[experimental] Fe5(PO4)3(OH)5 (Cmcm, at 589 nm, rockbridgeite, natural crystal, Rockbridge, greatest principal value): refractive index = 1.895